Measured properties

Zn2Pb4(SiO4)(Si2O7)(SO4) (P21, at 589 nm, queitite, least principal value) | measured | refractive index 1.899
SrAl3(PO4)2(OH)5(H2O) (R-3m, at 589 nm, goyazite, natural, Colorado, in the basal plane) | measured | refractive index 1.62
SrCl2(H2O)6 (at 589 nm, trigonal, in the basal plane) | measured | refractive index 1.536
CaAl12O19 (at 589 nm, about 3 wt% Ti, Fe, Si, Mg oxide impurities, in the basal plane) | measured | refractive index 1.765